Table 5. Band-gap energy of some solids
Material	E_g (eV)
CoSn₃	0
tin monoselenide	0.9